Experimental results

| compound | hole mobility [m²/(V s)], measured |
|---|---|
| InP (low field, 298 K) | 0.02 |
| Ge (photoexcited holes under room-temperature background radiation, Cu-doped, donors 2.5e12, acceptors 5.9e13 cm-3, Hall, 8 K) | 40 |